## CaMnSi2O6 (mean over SiO4 tetrahedra, for Si-O)
Measured results
bond length: 1.623 Å

## La(OH)3 (shorter La-O bonds, 3 of 9 neighbours, for La-O)
Measured results
bond length: 2.55 Å

## W0.5N (R-3m, film, δ_R^V, for W-N)
Measured results
bond length: 2.915 Å

## Cs2Re2Br8 (Pbca, Br(4) site, for Re-Br)
Measured results
bond length: 2.485 Å